Si17.5Te9.5 (Fd-3c, clathrate-like) | experimental | unit cell a = 21.136 Å
Tl4O3 (monoclinic) | experimental | unit cell c = 7.61 Å
Fe(NH3)6I2 (Fm-3m, K2PtCl6 type (J1_1)) | experimental | unit cell a = 10.99 Å
NaTcO4 (I41/a, scheelite type) | experimental | unit cell a = 5.34 Å, c = 11.87 Å
LiCoO2 (R-3m, hexagonal) | experimental | unit cell a = 2.805 Å, c = 14.06 Å
SnS (orthorhombic) | experimental | unit cell a = 11.2 Å, b = 3.99 Å, c = 4.34 Å
ZnGaMnO4 (tetragonal spinel) | experimental | unit cell a = 8.23 Å, c = 8.64 Å
Ca2Co(AsO4)2(H2O)2 (β-roselite) | experimental | unit cell a = 5.89 Å, b = 7.69 Å, c = 5.56 Å